Laboratory data

Ni71.3Co0.4Cu28.1 (polycrystal) was studied experimentally, and its Curie temperature equals 347 K.

MnNi3 (disordered fcc, atomically disordered alloy) was studied experimentally, and its Curie temperature equals 132 K.

GdPd was studied experimentally, and its Curie temperature equals 38 K.

Mn3.5Co0.5N (antiperovskite, ferrimagnetic transition) was studied experimentally, and its Curie temperature equals 400 K.

Gd (in 0.9 kOe field, extrapolated from steepest part of magnetization curve) was studied experimentally, and its Curie temperature equals 287 K.

Cr2Nb3S6 was studied experimentally, and its Curie temperature equals 65 K.

As measured, Ga0.95Mn0.05As (p-type) is found to have a Curie temperature of 110 K.

MnSi (P213) was studied experimentally, and its Curie temperature equals 29 K.

As measured, FeB (orthorhombic) is found to have a Curie temperature of 630 K.

As measured, Ni54Fe19Ga27 is found to have a Curie temperature of 310 K.

NdN (Fm-3m, NaCl type) was studied experimentally, and its Curie temperature equals 25 K.

As measured, ZrZn2 (most homogeneous sample, vapor grown) is found to have a Curie temperature of 22.2 K.